By experiment, one obtains for PuCl3(H2O)6 (at 589 nm, greatest principal value) a refractive index of 1.597.
By experiment, one obtains for BaF2 (at 589 nm, 9-coordinated Ba, mean over crystal directions if anisotropic) a refractive index of 1.518.
Measurements on Pb5(PO4)3Cl (at 589 nm, pyromorphite, single value) yield a refractive index of 2.06.
Measurements on Na0.825Ca0.172K0.003Al1.172Si2.828O8 (at 589 nm, oligoclase, natural, middle principal value) yield a refractive index of 1.5393.